- KF (polycrystal, pressed compact, 273 K): thermal conductivity (measured) 7.07 W/(m K)
- Bi2Te3: thermal conductivity (measured) 3 W/(m K)
- Fe (purest iron, 83 K): thermal conductivity (measured) 151 W/(m K)
- Ti (99.9% pure, 173 K): thermal conductivity (measured) 26 W/(m K)
- Pb (Fm-3m, fcc, 300 K): thermal conductivity (measured) 35.3 W/(m K)
- SiO2 (amorphous, fused silica, Corning 7940): thermal conductivity (measured) 1.37 W/(m K)
- NaCl (rock salt, sample pressed at 8000 atm, 83 K): thermal conductivity (measured) 18 W/(m K)
- BaSnO3 (Pm-3m, ceramic, cubic perovskite, 298 K): thermal conductivity (measured) 9.7 W/(m K)
- C (film, graphene, suspended, 2 layers, in the basal plane, 298 K): thermal conductivity (measured) 2800 W/(m K)
- H2O (P63/mmc, ice Ih, 213.15 K): thermal conductivity (measured) 2.93 W/(m K)
- CuInTe2 (I-42d, polycrystal, chalcopyrite, total thermal conductivity): thermal conductivity (measured) 4 W/(m K)
- Tl (273 K): thermal conductivity (measured) 47 W/(m K)
- YCa4O(BO3)3 (along dielectric axis X, along X, 293 K): thermal conductivity (measured) 2.6 W/(m K)
- CrB2 (293 K): thermal conductivity (measured) 22.4 W/(m K)
- Ca2.5Bi0.5Co4O9 (polycrystal, 300 K): thermal conductivity (measured) 1.1 W/(m K)
- Ta4AlC3 (ceramic, β): thermal conductivity (measured) 38.4 W/(m K)
- In: thermal conductivity (measured) 82 W/(m K)
- Ba8Ga16Si30 (1.4e+21 carriers per cm³, lattice part, 298 K): thermal conductivity (measured) 1 W/(m K)
- Ga (orthorhombic, along c, 293 K): thermal conductivity (measured) 40.8 W/(m K)
- Rh (173 K): thermal conductivity (measured) 162.6 W/(m K)
- Ge (235 K): thermal conductivity (measured) 83 W/(m K)
- Pt (266 to 373 K): thermal conductivity (measured) 72.7 W/(m K)
- HfC (2366 K): thermal conductivity (measured) 22.5 W/(m K)
- Sn (tetragonal): thermal conductivity (measured) 73 W/(m K)
- H2O (ice, bulk ice, not single crystal, 143 K): thermal conductivity (measured) 4.02 W/(m K)
- Al2O3 (373 K): thermal conductivity (measured) 30.1 W/(m K)
- CaSiO3 (wollastonite, 298 K): thermal conductivity (measured) 4.04 W/(m K)
- Zr (P63/mmc, α (hcp), commercially pure grade 702, may contain Hf, 300 to 800 K): thermal conductivity (measured) 22 W/(m K)
- Cu (373 K): thermal conductivity (measured) 386 W/(m K)
- KCl (typical, depends on purity and specimen size, 0.4 K): thermal conductivity (measured) 1.6 W/(m K)
- Sn (pure, 173 K): thermal conductivity (measured) 74.4 W/(m K)
- Al (average over an unstated temperature range, not a room-temperature value): thermal conductivity (measured) 276.29 W/(m K)